Values from experiment

formula, source, melting point [°C]
"TiMn2 (Laves phase, congruent)", lab-measured, 1325